Researchers measured Au (high-angle boundary, 1273 K) and found that its grain-boundary energy is 0.378 J/m².

Researchers measured Cu (general grain boundary) and found that its grain-boundary energy is 0.645 J/m².

When Ni (polycrystal, average high-angle boundaries, 1333 K) is measured, the grain-boundary energy is 0.866 J/m².

Researchers measured Cu and found that its grain-boundary energy is 0.53 J/m².

When Fe (γ, typical value, 1623 K) is measured, the grain-boundary energy is 0.756 J/m².

When Zn (grain boundary) is measured, the grain-boundary energy is 0.34 J/m².

When Pb (low-angle boundary, misorientation 6.27 deg) is measured, the grain-boundary energy is 0.115 J/m².

Researchers measured Ni (grain boundary, generally at elevated temperature) and found that its grain-boundary energy is 0.866 J/m².

When Ni is measured, the grain-boundary energy is 0.866 J/m².

Researchers measured Cu (coherent twin boundary) and found that its grain-boundary energy is 0.024 J/m².

When Fe0.9984P0.0016 (polycrystal, δ, average high-angle boundary, free energy, 1723 K) is measured, the grain-boundary energy is 0.145 J/m².

When Cu (twin boundary) is measured, the grain-boundary energy is 0.021 J/m².